Reported measurements

As measured, Bi2Te3 (R-3m, tetradymite, density-of-states) is found to have an electron mass of 0.58 m_e.

AlAs (density-of-states, 298 K) was studied experimentally, and its electron mass equals 0.79 m_e.